- MgCa(SiO3)2 (at 589 nm, greatest principal value): refractive index (measured) 1.7
- SrTiO3 (at 550 nm): refractive index (measured) 2.4
- Sn (at 589.3 nm, bulk): refractive index (measured) 1.5
- KH2PO4 (at 400 nm, in air, along c): refractive index (measured) 1.5
- MgAl2O4 (spinel, red light): refractive index (measured) 1.7
- Li2Si2O5 (at 589 nm, low-temperature form, greatest principal value): refractive index (measured) 1.6
- ZnS (at 10000 nm): refractive index (measured) 2.2
- CrN (film, at 564 nm): refractive index (measured) 2.5